{"formula": "PbWO4", "source": "lab-measured", "density [g/cm³]": 8.3}
{"formula": "Li2NaBP2O8 (triclinic, from X-ray cell)", "source": "lab-measured", "density [g/cm³]": 2.684}
{"formula": "MgCaSi2O6 (C2/c, diopside, X-ray density from cell)", "source": "lab-measured", "density [g/cm³]": 3.273}
{"formula": "CuBGeS4 (tetragonal, directly measured density)", "source": "lab-measured", "density [g/cm³]": 2.9}
{"formula": "SnO (P4/nmm, tetragonal, PbO (red) type)", "source": "lab-measured", "density [g/cm³]": 6.4}
{"formula": "Ca5(SiO4)2CO3 (paraspurrite)", "source": "lab-measured", "density [g/cm³]": 3}
{"formula": "HgSb4S8 (livingstonite)", "source": "lab-measured", "density [g/cm³]": 4.8}
{"formula": "Zn (hcp, 692.5 K)", "source": "lab-measured", "density [g/cm³]": 6.83}